{"formula": "Li (adiabatic, 195 K)", "source": "experimental", "elastic constant C11 [GPa]": 13}
{"formula": "LiF (280 K)", "source": "experimental", "elastic constant C11 [GPa]": 112}
{"formula": "Al (80 K)", "source": "experimental", "elastic constant C11 [GPa]": 114}
{"formula": "RbBr (300 K)", "source": "experimental", "elastic constant C11 [GPa]": 32}